Laboratory data

By experiment, one obtains for BaZr0.8Eu0.2O3 (perovskite, oxygen-deficient (O3-delta), dry, from lattice expansion, 873 to 1273 K) a linear thermal expansion coefficient of 9.9 10⁻⁶/K.
Measurements on CdS (P63mc, wurtzite) yield a linear thermal expansion coefficient of 4.5 10⁻⁶/K.
By experiment, one obtains for Mg2SiO4 (wadsleyite, along c, 293 to 1073 K) a linear thermal expansion coefficient of 9 10⁻⁶/K.
By experiment, one obtains for Ag (fcc, 273 to 373 K) a linear thermal expansion coefficient of 19 10⁻⁶/K.
Measurements on Al (polycrystal, commercial-purity wire, 293 to 373 K) yield a linear thermal expansion coefficient of 23 10⁻⁶/K.
By experiment, one obtains for ZnSe (cubic) a linear thermal expansion coefficient of 7.5 10⁻⁶/K.
Measurements on SiO2 (quartz, mean across the α-β transition, along c, 273 to 1023 K) yield a linear thermal expansion coefficient of 13.5 10⁻⁶/K.
Measurements on Cu (polycrystal, electrolytic tough pitch, 99.9% min, 293 to 573 K) yield a linear thermal expansion coefficient of 17.6 10⁻⁶/K.
By experiment, one obtains for BaPrCoFeO6 (double perovskite, oxygen-deficient (O6-delta), wide-range average, may include chemical expansion, 293 to 1073 K) a linear thermal expansion coefficient of 25 10⁻⁶/K.
By experiment, one obtains for NiF2 (P42/mnm, rutile, in the basal plane, 843 K) a linear thermal expansion coefficient of 15.3 10⁻⁶/K.
Measurements on Ge10As40Se50 (amorphous) yield a linear thermal expansion coefficient of 20.4 10⁻⁶/K.
Measurements on ZnF2 (P42/mnm, rutile, in the basal plane, 723 K) yield a linear thermal expansion coefficient of 11.3 10⁻⁶/K.